Ni0.944Cr0.056 by measurement -> Curie temperature 324 K
BaFe12O19 (magnetoplumbite) by measurement -> Curie temperature 720 K